Values from experiment

- Y0.6Lu0.4Ba2Cu3O7 (ceramic, diamagnetic onset; oxygen content 7-delta): superconducting temperature (measured) 91 K
- Bi (film, approximate, thin film): superconducting temperature (measured) 6 K
- PdTe2 (P-3m1, C6): superconducting temperature (measured) 1.7 K
- Bi2Sr2Ca2Cu3O10 (sample-dependent): superconducting temperature (measured) 95 K
- Nb (film, sputtered film, 50-360 nm thick): superconducting temperature (measured) 8.8 K
- V3Si (fast-neutron irradiated 4x10^20 cm^-2, annealed 650 C): superconducting temperature (measured) 13 K
- Ir3Th7: superconducting temperature (measured) 1.5 K
- Sn3Sb2: superconducting temperature (measured) 4 K